As measured, GaN (acceptor, approximate activation energy, for Mg) is found to have a defect level above the valence band of 200 meV.
As measured, Hg0.6Cd0.4Te (acceptor, for Hg vacancy) is found to have a defect level above the valence band of 13.4 meV.
As measured, Si (acceptor, ground state, for Ga) is found to have a defect level above the valence band of 73.9 meV.
GaN (acceptor, approximate, for Mg) was studied experimentally, and its defect level above the valence band equals 150 meV.
As measured, Si (acceptor, ionization energy, for In) is found to have a defect level above the valence band of 155 meV.
As measured, SiC (P63mc, film, 4H, acceptor, shallowest level, extrapolated to zero doping, for Al) is found to have a defect level above the valence band of 220 meV.
Al0.21Ga0.79As (film, acceptor, Si on As site, for Si) was studied experimentally, and its defect level above the valence band equals 53 meV.
SiC (4H, acceptor, shallowest level, for B) was studied experimentally, and its defect level above the valence band equals 300 meV.
CdTe (acceptor, substitutional on Cd site, for Na) was studied experimentally, and its defect level above the valence band equals 58.7 meV.
As measured, ZnO (deep acceptor, Li on Zn site, approximate, for Li) is found to have a defect level above the valence band of 800 meV.
As measured, SiC (F-43m, 3C, acceptor, for Al, 77 K) is found to have a defect level above the valence band of 260 meV.
As measured, GaAs (for Fe) is found to have a defect level above the valence band of 500 meV.
As measured, ZnO (acceptor, on Zn site, for Au) is found to have a defect level above the valence band of 450 meV.
Ga0.79In0.21As (acceptor, for Mn) was studied experimentally, and its defect level above the valence band equals 77 meV.
SiC (R3m, 15R, acceptor, third cubic site, for Al) was studied experimentally, and its defect level above the valence band equals 223 meV.
As measured, CdTe (acceptor, A center, for Cd vacancy-In complex) is found to have a defect level above the valence band of 142 meV.